Values from experiment

## GaAs (band edge, 0 K)
Lab-measured results
electron mass: 0.067 m_e

## ZnS
Lab-measured results
electron mass: 0.3 m_e

## HgTe (F-43m, zincblende)
Lab-measured results
electron mass: 0.029 m_e

## CdS (P63mc, wurtzite, density-of-states, 298 K)
Lab-measured results
electron mass: 0.2 m_e

## GaAs (zincblende, density-of-states, 300 K)
Lab-measured results
electron mass: 0.067 m_e

## AlAs (X minimum, transverse)
Lab-measured results
electron mass: 0.19 m_e

## ZnO (P63mc, wurtzite, band mass, high-frequency limit)
Lab-measured results
electron mass: 0.23 m_e

## Si (density-of-states, including 6 valleys, low temperature)
Lab-measured results
electron mass: 1.1 m_e

## GaAs (cubic, 4.2 K)
Lab-measured results
electron mass: 0.065 m_e

## AgBr (polaron mass)
Lab-measured results
electron mass: 0.29 m_e

## InN (P63mc, wurtzite, in the basal plane, 300 K)
Lab-measured results
electron mass: 0.07 m_e

## GaAs (density-of-states, 300 K)
Lab-measured results
electron mass: 0.067 m_e